Values from experiment

In the laboratory, Al2O3 (293 K) shows a thermal conductivity of 40.37 W/(m K).
In the laboratory, MoS2 (multilayer, approximate) shows a thermal conductivity of 50 W/(m K).